Experimental results

- BaSn0.77Ti0.23Si3O9 (P-6c2, pabstite, natural): density (lab-measured) 4.07 g/cm³
- Sr2EuSbO6 (tetragonal): density (lab-measured) 6.3 g/cm³